Measured properties

As measured, As (rhombohedral, in the basal plane, 293 K) is found to have a resistivity of 25.5 μΩ cm.
As measured, WSi2 (film, cosputtered alloy, sintered at 1000 C) is found to have a resistivity of 70 μΩ cm.
W (polycrystal, well annealed, 293 K) was studied experimentally, and its resistivity equals 5.6 μΩ cm.
As measured, Pt (200 K) is found to have a resistivity of 6.94 μΩ cm.
As measured, Cr (amorphous, film, thin amorphous film) is found to have a resistivity of 324 μΩ cm.
Ni0.82Fe0.18 (film, 108 nm thick film on glass) was studied experimentally, and its resistivity equals 17.9 μΩ cm.
As measured, W (573 K) is found to have a resistivity of 11.4 μΩ cm.
As measured, Zn (along c, 298 K) is found to have a resistivity of 6.13 μΩ cm.
Al (high purity, given as conductivity, 300 K) was studied experimentally, and its resistivity equals 2.65 μΩ cm.
Cr (film, lowest reported thin-film value, 295 K) was studied experimentally, and its resistivity equals 15.3 μΩ cm.
As measured, Ag (printed as conductivity, 273 K) is found to have a resistivity of 1.51 μΩ cm.
As measured, Ag0.798Pd0.202 (20 wt% Pd, 298 K) is found to have a resistivity of 10.43 μΩ cm.